Experimental results

[experimental] Cr25P8Si7 (I4/mcm, tetragonal): unit cell = a = 8.96 Å, c = 4.685 Å
[experimental] Bi2O3 (β, tetragonal): unit cell = a = 10.93 Å, c = 5.67 Å
[experimental] MnP4 (triclinic 2-layer (2L), 298 K): unit cell = b = 5.104 Å
[experimental] Tl2Ba2CuO6 (I4/mmm, tetragonal I4/mmm): unit cell = a = 3.9 Å, c = 23.2 Å
[experimental] MnO (powder, cubic, 298 K): unit cell = a = 4.446 Å
[experimental] Sc2FeRu1.2Ir3.8B2 (P4/mbm, 298 K): unit cell = a = 9.398 Å, c = 2.996 Å
[experimental] CoO (Fm-3m, NaCl type, 298 K): unit cell = a = 4.264 Å
[experimental] K2S (Fm-3m, fluorite): unit cell = a = 7.39 Å
[experimental] LaZr0.5Ca0.5O3 (perovskite, cubic or pseudocubic cell): unit cell = a = 4.174 Å
[experimental] Ti3AlC2: unit cell = a = 3.075 Å, c = 18.578 Å
[experimental] CdAu (50.25 at.% Cd, 353 K): unit cell = a = 3.329 Å
[experimental] CeLiGe2 (CaLiSi2 type): unit cell = a = 7.815 Å, b = 3.965 Å, c = 10.748 Å
[experimental] Fe6(OH)12(CO3)(H2O)3 (hexagonal): unit cell = a = 3.17 Å, c = 22.8 Å
[experimental] EuMgF4 (powder): unit cell = a = 3.935 Å, b = 14.434 Å, c = 5.664 Å
[experimental] Zn2TiO4 (Fd-3m, β, cubic spinel, prepared at 1500 C): unit cell = a = 8.469 Å
[experimental] Li0.2Mn0.8Cl1.8 (R-3m, powder, rhombohedral, hexagonal axes, 298 K): unit cell = a = 3.716 Å, c = 17.512 Å
[experimental] SrAl2O4 (monoclinic, stuffed tridymite type): unit cell = a = 8.447 Å, b = 8.816 Å, c = 5.163 Å
[experimental] Mg4Si6O15(OH)2(H2O)6 (sepiolite): unit cell = c = 13.5 Å
[experimental] Cr3C2 (orthorhombic): unit cell = a = 2.83 Å, b = 5.54 Å, c = 11.47 Å
[experimental] Co(OH)2 (P-3m1, CdI2 type): unit cell = a = 3.2 Å, c = 4.7 Å
[experimental] InErSe3 (cubic): unit cell = a = 11.37 Å
[experimental] Nb0.8Mo0.2S2 (R3m, 3R): unit cell = a = 3.31 Å, c = 17.97 Å
[experimental] Co0.5Fe0.5Rh2S4 (spinel): unit cell = a = 9.85 Å
[experimental] Co0.3Ni0.7 (Fm-3m, fcc): unit cell = a = 3.52 Å